Reported measurements

compound, source, zone-centre LO phonon [THz]
InAs (cubic), measured, 7.3